Laboratory data

- CrN (orthorhombic low-temperature): magnetic order (experimental) antiferromagnetic
- Fe3BO6 (Pnma, canted, weak ferromagnetic moment along [100] below spin reorientation): magnetic order (experimental) antiferromagnetic
- SmOs4Sb12 (Im-3, filled skutterudite, weak ferromagnetism): magnetic order (experimental) ferromagnetic
- NaNiO2 (C2/m, monoclinic, distorted α-NaFeO2 type, ferromagnetic layers, antiparallel between layers): magnetic order (experimental) antiferromagnetic
- LaMnO3 (small Mn4+ content, up to 5%): magnetic order (experimental) antiferromagnetic
- (Cr0.95Mn0.05)2GeC (weak itinerant ferromagnet): magnetic order (experimental) ferromagnetic
- CoCrFeNiAl0.25 (fcc, homogenized; paramagnetic at 300 K, 5 K): magnetic order (experimental) ferromagnetic
- Dy (P63/mmc, hcp, moments in basal plane): magnetic order (experimental) ferromagnetic
- HoMo6S8 (Chevrel phase, reentrant superconductor, ferromagnetic below about 0.65 K): magnetic order (experimental) ferromagnetic
- Sn0.95Co0.05O2 (P42/mnm, film, rutile, oxygen-deficient, pulsed laser deposited on R-plane sapphire): magnetic order (experimental) ferromagnetic
- Lu2Fe14B: magnetic order (experimental) ferromagnetic
- CeO0.5F0.5BiS2 (low temperature, coexists with superconductivity): magnetic order (experimental) ferromagnetic
- NaNdMnWO6 (P21): magnetic order (experimental) antiferromagnetic
- TmFe6Ge6: magnetic order (experimental) antiferromagnetic
- FePd1.6Pt1.4 (canted, low-temperature structure): magnetic order (experimental) ferrimagnetic
- LaVO3 (C-type spin order, 4.2 K): magnetic order (experimental) antiferromagnetic
- UPTe (I4/mmm, UGeTe type): magnetic order (experimental) ferromagnetic
- Nd2Fe13SiBH2.8 (P42/mnm): magnetic order (experimental) ferromagnetic
- DyAlO3 (orthorhombic perovskite): magnetic order (experimental) antiferromagnetic
- YFe3 (R-3m, PuNi3 type): magnetic order (experimental) ferromagnetic
- MnBi (P63/mmc, NiAs type, low-temperature phase): magnetic order (experimental) ferromagnetic
- Mn3Ga (I4/mmm, tetragonal, Al3Ti type): magnetic order (experimental) ferrimagnetic
- Cr0.989Os0.011: magnetic order (experimental) antiferromagnetic
- Ga0.99Mn0.01As (film, 3.4e+19 carriers per cm³, p-type, Be co-doped, low-temperature MBE): magnetic order (experimental) ferromagnetic